{"formula": "CsCoF3 (R-3m)", "source": "experimental", "magnetic order": "antiferromagnetic"}